Laboratory data

EuCoGe3 (I4mm, BaNiSn3 type) | experimental | unit cell a = 4.345 Å, c = 9.953 Å